Experimental results

Measurements on Pb0.85Sn0.15Ti0.95Mn0.05O3 (ceramic, tetragonal perovskite, nominal composition, >95% dense) yield a piezoelectric coefficient d33 of 24 pC/N.
By experiment, one obtains for Bi4Ti3O12 (film, poled 120 um thick film, spray deposited and microwave sintered) a piezoelectric coefficient d33 of 16 pC/N.